Task: give the experimental result for Mn (293 K).
Answer: unit cell a = 8.89 Å

Task: give the experimental result for Pu (ε (bcc)).
Answer: unit cell a = 3.635 Å

Q: What unit cell has been measured for InS (oP8)?
A: a = 4.443 Å, b = 10.64 Å, c = 3.94 Å.

Q: What unit cell has been measured for In6Sb4Se9Te6 (R-3m)?
A: a = 4.04 Å, c = 29.35 Å.

Task: give the experimental result for NH4Fe(SO4)2 (P321, H3_2 (KAl(SO4)2 type)).
Answer: unit cell a = 4.83 Å, c = 8.31 Å

Q: What unit cell has been measured for Mo5Ru3 (σ)?
A: a = 9.557 Å, c = 4.935 Å.

Task: give the experimental result for TiSi2 (orthorhombic).
Answer: unit cell a = 8.253 Å

Q: What unit cell has been measured for Tc4Si7 (P-4c2, 298 K)?
A: a = 5.737 Å, c = 18.1 Å.

Task: give the experimental result for N (β, hexagonal).
Answer: unit cell a = 4.039 Å

Task: give the experimental result for Ca5(PO4)3F (apatite).
Answer: unit cell a = 9.37 Å, c = 6.88 Å

Q: What unit cell has been measured for Fe2O3 (maghemite, defect spinel)?
A: a = 8.32 Å.

Q: What unit cell has been measured for Mn4Sm6(SiO4)6(OH)2 (P63/m, apatite)?
A: a = 9.43 Å, c = 6.82 Å.

Q: What unit cell has been measured for Th3P4 (I-43d, Th3P4 type)?
A: a = 8.65 Å.

Task: give the experimental result for Co2MnGa (film, MBE-grown, cubic).
Answer: unit cell a = 5.77 Å

Q: What unit cell has been measured for CaTl (cP2)?
A: a = 3.86 Å.

Q: What unit cell has been measured for AgZn (hexagonal)?
A: a = 7.64 Å, c = 2.82 Å.

Task: give the experimental result for CaSO4(H2O)2 (gypsum).
Answer: unit cell a = 6.285 Å, b = 15.208 Å, c = 5.678 Å

Q: What unit cell has been measured for Eu3Ti0.85SiS7 (hexagonal)?
A: a = 10.216 Å, c = 5.986 Å.

Task: give the experimental result for V40Fe8Ti25.3Cr26.7 (Im-3m, bcc).
Answer: unit cell a = 3.022 Å

Task: give the experimental result for ZrAs2 (PbCl2-like, Pbnm axis setting).
Answer: unit cell a = 9.027 Å, b = 6.801 Å, c = 3.689 Å

Task: give the experimental result for CeK(WO4)2 (I41/a, scheelite type).
Answer: unit cell a = 5.39 Å, c = 11.94 Å

Task: give the experimental result for Cs2Re2Br8.
Answer: unit cell a = 12.625 Å, b = 12.953 Å, c = 10.141 Å

Q: What unit cell has been measured for Sn2P2S6 (phase II (monoclinic, ferroelectric), Pn setting)?
A: a = 9.378 Å, b = 7.488 Å, c = 6.513 Å.

Task: give the experimental result for Li8Nb2O9 (triclinic cell).
Answer: unit cell a = 15.21 Å, b = 8.815 Å, c = 5.858 Å

Q: What unit cell has been measured for DyNi4Au (F-43m, powder, MgSnCu4 type)?
A: a = 7.036 Å.

Task: give the experimental result for Tb (P63/mmc, hcp, 298 K).
Answer: unit cell a = 3.58 Å

Task: give the experimental result for Al2S3 (Fd-3m, ε, defect spinel type, high-pressure phase).
Answer: unit cell a = 9.94 Å

Task: give the experimental result for Na1.5Mg2(AlO2)5.5(SiO2)30.5(H2O)18 (ferrierite).
Answer: unit cell a = 19.16 Å, b = 14.13 Å, c = 7.49 Å

Q: What unit cell has been measured for BaAl2Si3O10(H2O)4 (P-421m, edingtonite, tetragonal, natural mineral, Ice River, minor K, Na)?
A: a = 9.581 Å, c = 6.526 Å.

Q: What unit cell has been measured for GdRh2 (Fd-3m, MgCu2 type, Gd-rich sample)?
A: a = 7.514 Å.

Q: What unit cell has been measured for Ca4Al2C0.5O8(H2O)12 (AFm)?
A: a = 5.77 Å, c = 49.159 Å.

Q: What unit cell has been measured for Li2Te (Fm-3m, anti-fluorite, 298 K)?
A: a = 6.52 Å.